Values from experiment

## TaS2 (2H)
Experimental results
superconducting temperature: 0.63 K

## YBa2Cu3O6.93 (orthorhombic)
Experimental results
superconducting temperature: 92 K

## FeSe (nearly defect-free crystal)
Experimental results
superconducting temperature: 9.5 K

## LaPb3 (Pm-3m, Cu3Au type)
Experimental results
superconducting temperature: 4.05 K

## Nb0.75Zr0.25 (bcc, 25 wt% Zr)
Experimental results
superconducting temperature: 10.8 K

## Hg0.7Cr0.3Sr2CuO4 (polycrystal, nominal composition)
Experimental results
superconducting temperature: 53 K

## La1.6Sr0.4CaCu2O6 (2126)
Experimental results
superconducting temperature: 60 K

## Tl2Ba2Ca2Cu3O10 (Tl-2223)
Experimental results
superconducting temperature: 122 K

## ThSe
Experimental results
superconducting temperature: 1.5 K

## V2Hf0.5Zr0.5 (Fd-3m, C15 cubic Laves, onset)
Experimental results
superconducting temperature: 10 K

## Bi (film, thin film)
Experimental results
superconducting temperature: 6.154 K

## YBa2Cu3O7 (approximate, oxygen content about 7.0)
Experimental results
superconducting temperature: 90 K

## Dy1.2Mo6S8 (Chevrel)
Experimental results
superconducting temperature: 2.1 K

## C0.977Nb
Experimental results
superconducting temperature: 11.1 K

## CaC6 (graphite intercalation compound)
Experimental results
superconducting temperature: 12 K

## Nb80Si20 (amorphous, film, after 20 MeV sulphur ion irradiation to 1e15 cm-2)
Experimental results
superconducting temperature: 5.3 K

## Ca3Ir4Sn13 (cP40)
Experimental results
superconducting temperature: 7.1 K

## LaO0.95F0.05FeAs (approximate, in 7.05 T field parallel to ab)
Experimental results
superconducting temperature: 16 K

## YNi2B2C (body-centred tetragonal)
Experimental results
superconducting temperature: 15.5 K

## Yb0.7Gd0.3Ba2Cu3O7 (ceramic, zero resistivity, oxygen content 7-delta, sintered at 930 C)
Experimental results
superconducting temperature: 91.8 K

## Pd (partially disordered, approximate value)
Experimental results
superconducting temperature: 3 K

## Mo2N (half of normal resistance lost)
Experimental results
superconducting temperature: 5 K

## Bi1.74Pb0.38Sr1.88CuO6 (overdoped)
Experimental results
superconducting temperature: 11 K

## Bi2Sr2CaCu2O8 (ceramic, 2212, resistive midpoint, Pb-free multiphase sample of nominal BiSrCaCu1.8Oy)
Experimental results
superconducting temperature: 78 K